{"formula": "Na3AlF6 (P21/c, at 589 nm, cryolite, monoclinic, middle principal value)", "source": "lab-measured", "refractive index": 1.338}
{"formula": "Na3PO4(H2O)12 (at 589 nm, along c)", "source": "lab-measured", "refractive index": 1.4539}
{"formula": "InSb (at 371.2 nm)", "source": "lab-measured", "refractive index": 3.528}
{"formula": "Ca2SiO4 (at 589 nm, γ, greatest principal value)", "source": "lab-measured", "refractive index": 1.655}
{"formula": "BaF2 (at 767.8 nm, 308 K)", "source": "lab-measured", "refractive index": 1.4702}
{"formula": "Mo (at 632.8 nm)", "source": "lab-measured", "refractive index": 4.01}
{"formula": "Fe (at 1240 nm)", "source": "lab-measured", "refractive index": 3.43}
{"formula": "NaBa2(NbO3)5 (at 589 nm, middle principal value)", "source": "lab-measured", "refractive index": 2.3376}
{"formula": "Na2Mg(SO4)2(H2O)4 (at 589 nm, bloedite, greatest principal value)", "source": "lab-measured", "refractive index": 1.487}
{"formula": "ZrO2 (film, oxygen-ion-assisted deposition, saturation value)", "source": "lab-measured", "refractive index": 2.19}
{"formula": "CaWO4 (at 589 nm, tetragonal, greatest principal value)", "source": "lab-measured", "refractive index": 1.9263}
{"formula": "CoSi2 (Fm-3m, at 400 nm, fluorite)", "source": "lab-measured", "refractive index": 2.507}